composition	Young's modulus (experimental) [GPa]
Co	200
SiO2 (amorphous, fused quartz fiber)	70
Cu (polycrystal, annealed, 99.95% electrolytic tough pitch, 293 K)	117
Al2O3 (ceramic, 99.8% pure, zero porosity, 293 K)	375
Cd (293 K)	49.6
Te (in the basal plane)	20.45
Ta2O5 (film, dual ion beam sputtered)	133
Ni (>99% purity)	207